Experimental results

Measurements on Mo (bcc, 1273 K) yield a thermal conductivity of 101 W/(m K).

Measurements on V (bcc, 773 K) yield a thermal conductivity of 36.8 W/(m K).

Measurements on Au (293 K) yield a thermal conductivity of 317 W/(m K).

By experiment, one obtains for Mo (773 K) a thermal conductivity of 122 W/(m K).

Measurements on Cu0.71Zn0.29 (70Cu-30Zn brass by weight, 473 K) yield a thermal conductivity of 109 W/(m K).

Measurements on Fe0.879Si0.121 (6.5 wt% Si, 304 K) yield a thermal conductivity of 18.8 W/(m K).

By experiment, one obtains for Ce0.1Co4Sb12 (1.9e+20 carriers per cm³, skutterudite, nominal composition, measured void occupancy 4.7%) a thermal conductivity of 3.97 W/(m K).

By experiment, one obtains for Zn (pure, 173.15 K) a thermal conductivity of 115.14 W/(m K).

By experiment, one obtains for GdVO4 (I41/amd, undoped, approximate literature average, along c) a thermal conductivity of 9.5 W/(m K).

By experiment, one obtains for Bi2Se3 (2.1e+19 carriers per cm³, tetradymite-type, n-type, total, in the basal plane, 300 K) a thermal conductivity of 3.1 W/(m K).

By experiment, one obtains for SiO2 (amorphous, vitreous silica, approximate value, 373 K) a thermal conductivity of 1.5 W/(m K).

By experiment, one obtains for B4.3C a thermal conductivity of 30 W/(m K).